Experimental results

Q: What density has been measured for B (tetragonal (50 atoms per cell))?
A: 2.31 g/cm³.

Q: What density has been measured for Sr2CuF6 (P-4b2, powder, X-ray density)?
A: 4.36 g/cm³.

Q: What density has been measured for H2S2O7 (293 K)?
A: 1.9 g/cm³.

Task: give the experimental result for MnSO4(H2O)5 (jokokuite).
Answer: density 2.03 g/cm³

Q: What density has been measured for K2SnTe5 (tetragonal)?
A: 5.08 g/cm³.

Q: What density has been measured for Na0.6Ca0.4Al1.4Si2.6O8 (andesine, from specific gravity)?
A: 2.67 g/cm³.

Q: What density has been measured for CuDy3SnS7 (hexagonal, calculated from X-ray cell)?
A: 5.9 g/cm³.

Task: give the experimental result for CoAs3 (Im-3, skutterudite, natural mineral).
Answer: density 6.5 g/cm³

Q: What density has been measured for ZnSb2O6 (P42/mnm, ordonezite)?
A: 6.64 g/cm³.

Q: What density has been measured for Mg(OH)2 (brucite)?
A: 2.33 g/cm³.

Task: give the experimental result for KMgSO4Cl(H2O)3 (kainite).
Answer: density 2.131 g/cm³

Q: What density has been measured for Na2B5O7(OH)3(H2O)2 (P-1, ezcurrite, X-ray density)?
A: 2.05 g/cm³.

Q: What density has been measured for Fe3Al2(SiO4)3 (Ia-3d, almandine, specific gravity)?
A: 4.3 g/cm³.

Task: give the experimental result for Sr3Se(GeOSe3) (orthorhombic, calculated from X-ray cell).
Answer: density 4.846 g/cm³

Task: give the experimental result for Mn2GeO4 (Pbam, δ, Sr2PbO4 type).
Answer: density 5.68 g/cm³

Q: What density has been measured for Ta0.4947Mo0.5053?
A: 13.43 g/cm³.

Q: What density has been measured for BaCO3 (Pnma, witherite, specific gravity of natural mineral)?
A: 4.3 g/cm³.

Task: give the experimental result for Ir.
Answer: density 22.562 g/cm³

Task: give the experimental result for MgF2 (tetragonal).
Answer: density 3.148 g/cm³

Q: What density has been measured for SiO2 (C2/c, coesite, from specific gravity, synthetic)?
A: 2.915 g/cm³.

Q: What density has been measured for Ca2Be3O5 (Fm-3m, directly measured density)?
A: 2.7 g/cm³.

Task: give the experimental result for Ta5Si3 (I4/mcm, tetragonal).
Answer: density 12.66 g/cm³

Task: give the experimental result for GaSb2S3Se (monoclinic, experimental).
Answer: density 5.2 g/cm³

Task: give the experimental result for CaF2 (fluorite, natural gem, specific gravity).
Answer: density 3.18 g/cm³

Q: What density has been measured for Cu2ZnSnSe4 (tetragonal)?
A: 5.689 g/cm³.

Task: give the experimental result for Li2SO4(H2O) (specific gravity).
Answer: density 2.06 g/cm³

Q: What density has been measured for Mg5Al5Si6O21(OH)7 (powder, pumpellyite)?
A: 3.27 g/cm³.

Q: What density has been measured for Ca13Si10O28(OH)2F8(H2O)6 (R-3, zeophyllite)?
A: 2.79 g/cm³.

Task: give the experimental result for Cu (native copper, natural mineral, specific gravity).
Answer: density 8.8 g/cm³

Task: give the experimental result for Ca3(SO4)(CO3)Mn(OH)6(H2O)12 (P63, jouravskite, calculated from X-ray cell).
Answer: density 1.93 g/cm³

Q: What density has been measured for Cu2O (Pn-3m, cuprite, 298 K)?
A: 6.14 g/cm³.

Task: give the experimental result for RuO2 (P42/mnm, rutile, directly measured density).
Answer: density 7.2 g/cm³